Experimental results

ZnO (film, 4.3e+18 carriers per cm³, p-type, As-doped from GaAs substrate, annealed at 600 C, Hall) | measured | hole mobility 4.53 cm²/(V s)
ZnO (film, 1.9e+15 carriers per cm³, p-type, Na-diffused, on c-plane sapphire) | measured | hole mobility 7.54 cm²/(V s)
GaP (F-43m, 1e+17 carriers per cm³, zincblende, approximate, doping about 1e17 cm-3, 300 K) | measured | hole mobility 120 cm²/(V s)
C (Fd-3m, film, diamond, B-doped homoepitaxial (100) HFCVD film, [B] = 2.7e18 cm-3, approximate maximum, 300 K) | measured | hole mobility 590 cm²/(V s)
BiCuSeO (2.8e+17 carriers per cm³, undoped, p-type, Hall, 300 K) | measured | hole mobility 153 cm²/(V s)
Bi0.96Pb0.04CuSe0.925Te0.075O (polycrystal, 1.6e+20 carriers per cm³, Hall, 300 K) | measured | hole mobility 9.9 cm²/(V s)
GaAs (F-43m, sphalerite) | measured | hole mobility 500 cm²/(V s)
AgBr (drift, 298 K) | measured | hole mobility 1 cm²/(V s)
C (diamond, low-field) | measured | hole mobility 1800 cm²/(V s)
GaSb (film, 6e+16 carriers per cm³, p-type, 1.0 um epilayer on GaAs, Hall) | measured | hole mobility 750 cm²/(V s)
CrSi2 (P6222, film, 4e+19 carriers per cm³, C40, approximate, Hall, 300 K) | measured | hole mobility 20 cm²/(V s)
InP (drift, 300 K) | measured | hole mobility 150 cm²/(V s)
GaSb (cubic, 300 K) | measured | hole mobility 1000 cm²/(V s)
SiC (film, α, p-type liquid-phase epitaxial layer 6 to 13 um thick, maximum value, Hall) | measured | hole mobility 54 cm²/(V s)
PbTe (fcc, 300 K) | measured | hole mobility 750 cm²/(V s)
InAs (pure material, 300 K) | measured | hole mobility 460 cm²/(V s)
Si (Fd-3m, diamond, high-purity, 300 K) | measured | hole mobility 480 cm²/(V s)
AlSb (F-43m, zincblende, acceptor density about 1e17 cm-3, 300 K) | measured | hole mobility 375 cm²/(V s)
GaAs (F-43m, 1e+18 carriers per cm³, zincblende, p-type, 298 K) | measured | hole mobility 150 cm²/(V s)
In0.09Ga0.91N (film, p-type, Mg-doped, approximate peak value, Hall, 150 K) | measured | hole mobility 40 cm²/(V s)
PbTe (approximate, 298 K) | measured | hole mobility 930 cm²/(V s)
PtSb2 (Pa-3, pyrite, p-type, Rh-doped, R_H = 1.17 cm3/As, Hall, 4.2 K) | measured | hole mobility 1830 cm²/(V s)
Ge (low field, intrinsic or lightly doped, 300 K) | measured | hole mobility 1800 cm²/(V s)
AgBr (photoexcited carriers, impurity-limited, sample dependent, cyclotron resonance, 4.2 K) | measured | hole mobility 100000 cm²/(V s)
GaSb (undoped, low field) | measured | hole mobility 850 cm²/(V s)
GaN (wurtzite, Mg-doped, high hole concentration) | measured | hole mobility 2 cm²/(V s)
AgBr (Hall, 298 K) | measured | hole mobility 1.7 cm²/(V s)
C (Fd-3m, film, diamond, B-doped, polycrystalline film, 298 K) | measured | hole mobility 50 cm²/(V s)
GaAs (low field) | measured | hole mobility 400 cm²/(V s)
ZnAs2 (monoclinic) | measured | hole mobility 100 cm²/(V s)
GaN (film, 5.2e+18 carriers per cm³, p-type, Mg-doped, annealed, epitaxial on c-sapphire, Hall, 298 K) | measured | hole mobility 20 cm²/(V s)
AlAs (F-43m, zincblende, low doping, about 1e15 cm-3, 298 K) | measured | hole mobility 100 cm²/(V s)